Laboratory data

Measurements on TiO2 (film, at 550 nm) yield an extinction coefficient of 0.04. Measurements on Au (film, at 200 nm) yield an extinction coefficient of 1.215. By experiment, one obtains for Ag (at 582.1 nm) an extinction coefficient of 3.858. By experiment, one obtains for InAs (at 632.6 nm) an extinction coefficient of 0.606. Measurements on Ag (film, at 1611 nm) yield an extinction coefficient of 11.85. By experiment, one obtains for Sn (Fd-3m, at 1000 nm, gray) an extinction coefficient of 1.6.